Experimental results

- NaAlSi3O8 (at 589 nm, albite (low), middle principal value): refractive index (experimental) 1.532
- AlSb (near band-gap wavelength): refractive index (experimental) 3.4